- Mg2Ga5 (Mg2Ga5 type, tI28, for Mg-Ga): bond length (measured) 2.87 Å
- In2O3 (R-3c, corundum, mean M-O distance, six-coordinate metal, for In-O): bond length (measured) 2.16 Å
- CuCl (four-coordinate structure, for Cu-Cl): bond length (measured) 2.35 Å
- ReO2 (monoclinic distorted rutile (MoO2 type), short metal-metal distance in doublet, for Re-Re): bond length (measured) 2.49 Å
- TbBr3 (for Tb-Br): bond length (measured) 2.855 Å
- K2OsO4(H2O)2 (short osmyl Os=O bond, for Os-O): bond length (measured) 1.77 Å
- GaP (deduced from lattice constant, for Ga-P): bond length (measured) 2.36 Å
- CrS (P63/mmc, NiAs type, for Cr-S): bond length (measured) 2.46 Å
- Si2N2O (for Si-N): bond length (measured) 1.72 Å
- Nd0.8Sr0.2Mn0.9Co0.1O3 (Pnma, powder, orthorhombic perovskite, mixed Mn/Co site to O2, mean, freeze-dried sample, for Mn-O): bond length (measured) 1.97 Å
- Fe75P25 (amorphous, mean pair distance in metallic glass, for P-Fe): bond length (measured) 2.38 Å
- AlP (for Al-P): bond length (measured) 2.367 Å
- K3GdF6 (P21/c, monoclinic, average over GdF6 octahedron, for Gd-F, 298 K): bond length (measured) 2.21 Å
- Y3Ni2 (P41212, shortest Ni-Ni distance, for Ni-Ni): bond length (measured) 2.52 Å
- Al2Be3Si6O18 (P6/mcc, beryl, for Al-O): bond length (measured) 1.903 Å
- CuN3 (tetragonal, for Cu-N): bond length (measured) 2.23 Å